Measured properties

HfS3 (P21/m, ZrSe3 type, variant A, chalcogen-chalcogen pair, for S-S) | measured | bond length 2.102 Å
Ga0.49In0.51P (film, ordered, grown at 650 C, for Ga-P) | measured | bond length 2.373 Å